The forbidden gap is 2.34 eV for Cs₂Sb₂Sn₃S₁₀ and 2.12 eV for Cs₂ZnSn₃Se₈.